- YB22C2N (trigonal): unit cell (measured) c = 44.785 Å
- TbBe13: unit cell (measured) a = 10.251 Å
- Sc1.99Gd0.01Mo3O12 (powder, orthorhombic Sc2Mo3O12 type): unit cell (measured) a = 13.252 Å, b = 9.549 Å, c = 9.642 Å
- Tm2LiGe4 (powder, mP8-Tm2LiGe4 type): unit cell (measured) a = 4.005 Å, b = 3.874 Å, c = 8.124 Å
- Fe2Ti4N (Fd-3m, W3Fe3C type): unit cell (measured) a = 11.319 Å
- KMnF3 (monoclinic, distorted perovskite, pseudocubic perovskite cell, 78 K): unit cell (measured) a = 4.159 Å
- Cu2CoSiS4 (tetragonal): unit cell (measured) c = 10.327 Å
- Nb0.255Zr0.744 (Im-3m, β (bcc)): unit cell (measured) a = 3.515 Å
- LiFePO4F (triclinic): unit cell (measured) c = 7.261 Å
- Ni58.2P1.8Sn40.0 (P63/mmc, powder, Ni3Sn2 HT, InNi2 type, composition by microprobe, in multiphase sample): unit cell (measured) a = 4.05 Å, c = 5.149 Å
- Ca2Al2Si3O10(OH)2 (prehnite): unit cell (measured) a = 4.646 Å, b = 5.483 Å, c = 18.486 Å
- Er0.9Pr0.1Ba2Cu3O7 (powder, fully oxidised, oxygen content 7.00 ± 0.04, 298 K): unit cell (measured) a = 3.819 Å, b = 3.888 Å, c = 11.676 Å
- Mg3(BO3)2: unit cell (measured) a = 5.398 Å, b = 8.416 Å, c = 4.497 Å
- NaLaP2O7: unit cell (measured) a = 8.645 Å, b = 5.317 Å, c = 12.737 Å
- K6LiFe23S26Cl (Pm-3m, powder, djerfisherite): unit cell (measured) a = 10.353 Å
- Bi2Sr2CuO6 (Bi-2201): unit cell (measured) c = 24.6 Å
- Gd0.6Ce0.4O1.7 (Ia-3, bixbyite): unit cell (measured) a = 10.854 Å
- K2Sr9Nb20O60 (tetragonal tungsten bronze): unit cell (measured) a = 12.414 Å, c = 7.832 Å
- SiC (R3m, 15R): unit cell (measured) a = 3.073 Å
- TaNiSi (Co2Si type): unit cell (measured) a = 6.191 Å, b = 3.678 Å, c = 7.059 Å
- Cs3W2Cl9 (K7_1): unit cell (measured) a = 7.36 Å, c = 17.09 Å
- CeCr2B6 (alternative axis setting, 298 K): unit cell (measured) a = 3.105 Å, b = 6.562 Å, c = 8.341 Å
- K1.5Rb1.5C60 (Fm-3m, fcc): unit cell (measured) a = 14.341 Å
- Pd6P: unit cell (measured) a = 5.674 Å, b = 9.441 Å, c = 8.21 Å